According to lab measurements, Gd (heat of sublimation) has a cohesive energy of 401 kJ/mol.
According to lab measurements, Rb (atomisation enthalpy at 298 K, 298 K) has a cohesive energy of 81 kJ/mol.
In the laboratory, Dy shows a cohesive energy of 297 kJ/mol.
In the laboratory, Ba (enthalpy of sublimation to atoms) shows a cohesive energy of 178 kJ/mol.
According to lab measurements, Gd (enthalpy of formation of the gas at 298 K, 298 K) has a cohesive energy of 398 kJ/mol.
In the laboratory, Sc (standard enthalpy of atomisation, 298 K) shows a cohesive energy of 382 kJ/mol.
In the laboratory, Si (enthalpy of atomization at 298 K, 298 K) shows a cohesive energy of 452 kJ/mol.
According to lab measurements, Ba (sublimation enthalpy, standard state) has a cohesive energy of 178 kJ/mol.